Measured properties

According to lab measurements, AgBi3S5 (C2/m, pavonite, synthetic) has a density of 6.8 g/cm³. According to lab measurements, CaCO3 (aragonite, mineral specific gravity) has a density of 2.93 g/cm³. In the laboratory, U (Im-3m, γ, bcc, 1073 K) shows a density of 18.06 g/cm³. In the laboratory, GeBi6Te10 (trigonal, from X-ray cell) shows a density of 7.769 g/cm³. According to lab measurements, Cu (polycrystal, wrought) has a density of 8.92 g/cm³. In the laboratory, FeSiO3 (P21/c, clinoferrosilite, 298 K) shows a density of 4.005 g/cm³. In the laboratory, Te3Cl2 (P21/c, observed density) shows a density of 4.9 g/cm³. In the laboratory, Na3Hg (β, rhombohedral, modified Li3Bi, X-ray density from lattice parameters, 315 K) shows a density of 3.95 g/cm³. According to lab measurements, W (773 K) has a density of 19.2 g/cm³. According to lab measurements, Mg2Al4Si5O18 (cordierite, orthorhombic) has a density of 2.508 g/cm³. According to lab measurements, NaAlSiO4 (nepheline, hexagonal) has a density of 2.619 g/cm³. According to lab measurements, MnHAsO4(H2O) (P21/c, krautite, measured specific gravity) has a density of 3.3 g/cm³. According to lab measurements, Li9Ga3(P2O7)3(PO4)2 (trigonal) has a density of 2.933 g/cm³. In the laboratory, HgBi2S4 (grumiplucite, calculated from X-ray cell) shows a density of 7.02 g/cm³. In the laboratory, LaMn0.9Zn0.1O3 (Pnma, polycrystal, orthorhombic Pbnm) shows a density of 6.807 g/cm³. According to lab measurements, InSb (F-43m, sphalerite) has a density of 5.82 g/cm³. In the laboratory, Ba(ClO3)2(H2O) (monoclinic) shows a density of 3.18 g/cm³. In the laboratory, BN (P63mc, polycrystal, wurtzite) shows a density of 3.49 g/cm³. In the laboratory, PbHfS3 (orthorhombic) shows a density of 6.84 g/cm³. According to lab measurements, CaMgAl(PO4)2(OH)(H2O)4 (Pcca, overite, calculated from X-ray cell) has a density of 2.48 g/cm³. In the laboratory, Pb2SiO4 shows a density of 7.6 g/cm³. In the laboratory, Ba3Zn2Fe24O41 (P63/mmc, Z-type hexaferrite) shows a density of 5.37 g/cm³. In the laboratory, MnCl2(H2O)4 (specific gravity) shows a density of 2.0146 g/cm³. According to lab measurements, RbMnCrF6 (cubic) has a density of 3.768 g/cm³. In the laboratory, CaH2 (Pnma, orthorhombic) shows a density of 1.902 g/cm³. In the laboratory, Ag8SiTe6 (directly measured, not X-ray, 298 K) shows a density of 7.23 g/cm³. According to lab measurements, NH4MnF3 (Pm-3m, cubic perovskite, 298 K) has a density of 2.829 g/cm³. According to lab measurements, NO2ClO4 (solid) has a density of 2.22 g/cm³. According to lab measurements, CuV2S4 (Fd-3m, spinel) has a density of 4.12 g/cm³. According to lab measurements, Bi2Te3 has a density of 7.85 g/cm³. In the laboratory, Sr(N3)2 (Fddd) shows a density of 2.73 g/cm³. According to lab measurements, ZnWO4 (P2/c, sanmartinite (wolframite type), X-ray density, 298 K) has a density of 7.872 g/cm³.